Reported measurements

According to lab measurements, Cu (commercial material, 298 K) has a linear thermal expansion coefficient of 16.7 10⁻⁶/K.
According to lab measurements, C (Fd-3m, diamond, average value) has a linear thermal expansion coefficient of 1.18 10⁻⁶/K.
In the laboratory, Sn (film, electrodeposited) shows a linear thermal expansion coefficient of 23 10⁻⁶/K.
According to lab measurements, Al2TiO5 (average value, mean over a temperature range) has a linear thermal expansion coefficient of 9.7 10⁻⁶/K.
According to lab measurements, Pt (mean over 0 to 100 °C, 273.15 to 373.15 K) has a linear thermal expansion coefficient of 9 10⁻⁶/K.
In the laboratory, Pd (polycrystal, 82 to 289 K) shows a linear thermal expansion coefficient of 10.3 10⁻⁶/K.
In the laboratory, LiF (100 to 600 K) shows a linear thermal expansion coefficient of 33.6 10⁻⁶/K.
According to lab measurements, Al (350 K) has a linear thermal expansion coefficient of 24.1 10⁻⁶/K.
In the laboratory, Al2O3 (sapphire, along c, 323 K) shows a linear thermal expansion coefficient of 6.7 10⁻⁶/K.
According to lab measurements, SiO2 (amorphous, fused silica, 298 K) has a linear thermal expansion coefficient of 0.55 10⁻⁶/K.
In the laboratory, Sc (in the basal plane, 300 K) shows a linear thermal expansion coefficient of 7.61 10⁻⁶/K.
In the laboratory, Si3N4 (ceramic, sintered, mean over range, 300 to 1260 K) shows a linear thermal expansion coefficient of 3.3 10⁻⁶/K.
In the laboratory, Si shows a linear thermal expansion coefficient of 3.06 10⁻⁶/K.
According to lab measurements, Cu (electrodeposited, cyanide, fluoborate or pyrophosphate bath, 293 to 473 K) has a linear thermal expansion coefficient of 16.7 10⁻⁶/K.
In the laboratory, Cu0.706Zn0.294 (α (fcc), 70-30 brass by weight, 293 to 473 K) shows a linear thermal expansion coefficient of 20 10⁻⁶/K.
According to lab measurements, CaY4(SiO4)3O (apatite, along c, 298 to 1163 K) has a linear thermal expansion coefficient of 7 10⁻⁶/K.